composition, source, defect level above the valence band [eV]
"Ge (substitutional triple acceptor, (-/2-) level, for Cu)", measured, 0.33
"GaAs (acceptor, Ga site, for Mg)", measured, 0.028
Si (for V-Au complex), measured, 0.42
Si (for Ag), measured, 0.33
"Ge (acceptor, for Fe)", measured, 0.35
"InSb (F-43m, zincblende, acceptor, Cu0, for Cu)", measured, 0.028
"Si (hole trap, for VFeV complex (Fe between two vacancies))", measured, 0.34
"Ge (dislocation-free, hydrogen-grown high-purity crystal, for divacancy-hydrogen complex (V2H))", measured, 0.072
"Si ((111) face, (+/0) level, at oxidized Si/SiO2 interface, for Pb centre (interface Si dangling bond))", measured, 0.3
"Si (donor, interstitial Cr-acceptor Ga pair, for CrGa pair)", measured, 0.48
"InAs (acceptor, for Si)", measured, 0.02
"MgO (acceptor, hole release energy, for Mg vacancy)", measured, 1.6
"Si (acceptor, defect configuration uncertain, for Cu)", measured, 0.24
"ZnO (acceptor, Li on Zn site, approximate, for Li)", measured, 0.8
"GaN (P63mc, wurtzite, acceptor, for Mg)", measured, 0.17
"GaAs (acceptor, neutral state ionization, for Co)", measured, 0.16
"SiC (film, 4H, boron-related hole trap, for B)", measured, 0.3
"GaAs (acceptor, As site, for C)", measured, 0.026
"Ge (acceptor, for Au, 300 K)", measured, 0.16
"Si (deep donor, for Pt)", measured, 0.32
"Ge (acceptor ionization energy, for B)", measured, 0.01
"GaAs (level HL1, apparent thermal emission activation energy, for Cr)", measured, 0.886
"CdTe (acceptor, for Cd vacancy)", measured, 0.2
"GaAs (acceptor, Fe3+ ground state, for Fe)", measured, 0.5108